## PbO (I, yellow)
Lab-measured results
melting point: 1160 K

## RbReO4
Lab-measured results
melting point: 878 K

## MoB12
Lab-measured results
melting point: 2370 K

## W (commercially pure)
Lab-measured results
melting point: 3670 K

## ScAlO3 (perovskite)
Lab-measured results
melting point: 2140 K

## TiC0.78 (Fm-3m, B1 (NaCl))
Lab-measured results
melting point: 3340 K

## LiAlCl4
Lab-measured results
melting point: 418 K

## GaSb
Lab-measured results
melting point: 985 K

## NOCl (solid)
Lab-measured results
melting point: 213 K

## Na2CO3(H2O)10 (stable crystal form)
Lab-measured results
melting point: 305 K

## H2 (hexagonal)
Lab-measured results
melting point: 14 K

## Xe (cubic closest-packed)
Lab-measured results
melting point: 161 K

## Bi
Lab-measured results
melting point: 548 K

## Fe2SiO4 (fayalite (α))
Lab-measured results
melting point: 1490 K

## Pb2Li(PO3)5 (long-chain polyphosphate)
Lab-measured results
melting point: 893 K

## Pt3Sb (incongruent)
Lab-measured results
melting point: 948 K

## Rh
Lab-measured results
melting point: 2270 K

## LiCl (Fm-3m, NaCl type)
Lab-measured results
melting point: 886 K

## Th
Lab-measured results
melting point: 2020 K

## NaMgF3
Lab-measured results
melting point: 1300 K

## CdSiO3
Lab-measured results
melting point: 1520 K

## N2 (solid, normal freezing point at 1 atm)
Lab-measured results
melting point: 63 K

## KCN (I)
Lab-measured results
melting point: 908 K

## POF3 (at 104 kPa)
Lab-measured results
melting point: 234 K